compound	exciton binding energy (lab-measured) [meV]
Ge (Fd-3m, diamond)	4.1
GaN (hexagonal)	25